Values from experiment

| formula | defect level below the conduction band [meV], measured |
|---|---|
| GaAs (donor, Ga site, for Si) | 5.801 |
| GaP (donor, interstitial Li, P-type (series B), low temperature, for Li) | 86 |
| Si (donor, approximate, for Sb) | 40 |
| ZnO (donor, interstitial, thermal activation energy, tentative assignment, for H) | 37 |
| SnO2 (donor, first ionization of double donor, donor density 3.5e15 cm-3, for O vacancy) | 35 |
| Si (double donor, neutral state (0/+), ground state, for oxygen thermal donor TDD7) | 56.5 |
| SiC (F-43m, 3C, donor, from sharp-line spectral energies, for N) | 54 |
| GaAs (shallow donor, for S) | 6 |
| GaAs (donor, for Se) | 5.9 |
| Al0.5In0.5P (donor, for Se) | 72 |
| GaAs (donor, on Ga site, for C) | 5.937 |
| Si (double donor, first ionization level (neutral), substitutional, for S) | 302 |